| formula | isomer shift [mm/s], experimental |
|---|---|
| Li0.61Ti0.29Fe2.07O4 (powder, spinel, relative to alpha-Fe at 298 K, tetrahedral A site, for Fe, 77 K) | 0.32 |
| Fe4(Fe(CN)6)3 (Prussian Blue, relative to iron metal; Fe(II) site, Fe(CN)6; hydrated, for Fe, 78 K) | -0.08 |
| Fe3O4 (magnetite, relative to alpha-Fe, sextet 1, natural mineral, for Fe, 298 K) | 0.21 |
| N2H6FeF5 (powder, relative to metallic iron at 293 K, for Fe, 300 K) | 0.465 |
| Cs2TeCl6 (against 125I/Cu, for Te, 80 K) | 1.94 |
| InSb (relative to Ba121mSnO3 source, for Sb, 4 K) | -8.7 |
| TeI4 (against 125I/Cu, for Te, 78 K) | 1.8 |
| Fe9O3(Si6O17)(OH)5 (P21/c, deerite, vs alpha-Fe; Fe3+ doublet with splitting 1.05; natural sample, minor Mg, Al, for Fe, 77 K) | 0.63 |
| Fe2TiO5 (powder, monoclinic, against iron metal, for Fe, 25 K) | 0.49 |
| SbCl3 (relative to BaSnO3 source, for Sb, 4.2 K) | -14.37 |
| Fe6(OH)12CO3 (green rust GR1, Fe(II) doublet D1, vs alpha-Fe at ambient, for Fe, 78 K) | 1.28 |
| Co3O4 (Fd-3m, normal spinel, against BaSnO3; 1-2% Sn dopant, for Sn, 298 K) | 0.25 |
| Na2Fe5Si8O24H2 (riebeckite, relative to Fe foil, Fe3+ at M(2), for Fe, 298 K) | 0.37 |
| FeSiO3 (pyroxene, against Fe metal; octahedral Fe2+, larger-splitting site, for Fe, 77 K) | 1.3 |
| RbI (129I, relative to ZnTe, for I, 80 K) | -0.43 |
| CsFeF4 (α, relative to α-Fe at room temperature, for Fe, 296 K) | 0.44 |
| CaLaBaCu2.85Fe0.15O7 (P4/mmm, relative to metallic Fe at RT; doublet F/C, Fe at Cu(2) site, for Fe, 298 K) | 0.341 |
| FeSe (relative to stainless steel, second-order Doppler shift included, for Fe) | 0.56 |
| KFe3FeSi3O10(OH)2 (ferriannite, relative to Fe foil, Fe2+ at M1 site, for Fe, 298 K) | 1.16 |
| FeC0.0683 (Fm-3m, austenite, vs alpha-Fe at room temperature; Fe with C only in second shell (ordered-model fit), for Fe) | -0.018 |
| GdCl3(H2O)6 (155Gd 86.52 keV, against 155Gd in EuF2 source at 4.2 K, for Gd, 4.2 K) | 0.38 |
| Be (dilute Au impurity in host (197Pt-doped), relative to Au metal, for Au, 4.2 K) | 5.6 |
| Fe0.921C0.079 (martensite, against α-Fe; Fe next-nearest neighbour to octahedral C, for Fe, 77 K) | 0.06 |
| Y3Fe5O12 (Ia-3d, garnet, a site, relative to stainless steel, for Fe) | 0.6 |